formula	activation energy of diffusion (measured) [kJ/mol]
CoO (polycrystal, for Co, 1073 to 1623 K)	144.2
Pd (deuterium; Einstein coefficient in beta-deuteride, extrapolated to zero deuterium content and zero pressure, for D, 208 to 338 K)	25.9
Fe (Fm-3m, polycrystal, γ, for Be)	241.2
Nb (lattice diffusion, T >= 273 K, for H)	10.215
Ca2MgSi2O7 (akermanite, nominally dry, for O)	278
Ni (volume interdiffusion in Ni-Al solid solution, for Al)	272
CaAl2Si2O8 (anorthite, dry, for O, along parallel to (010))	162
Nb (for S, 1370 to 1770 K)	306
Se (P3121, grey, hexagonal, for Se, along c, 425 to 488 K)	115.8
Ag (self-diffusion via vacancies, approximate value, for Ag)	185
TiB2 (for B)	187.1
Mo (self-diffusion, for Mo)	460